Reported measurements

compound, source, work function [eV]
"Sc2O3 (apparent (Richardson) work function, above 1700 K)", measured, 3.66
"Sb (film, deposited at 77 K, annealed above 473 K)", measured, 4.6
"Cu2O (film, as-deposited on Si)", measured, 4.71
"Nb (polycrystal, preferred literature value)", measured, 4.2
Cr5B3 (298 K), measured, 2.74
Ru (hcp), measured, 4.71
"Ni (Fm-3m, (110) face, fcc)", measured, 4.64
"W ((321) face, 298 K)", measured, 4.52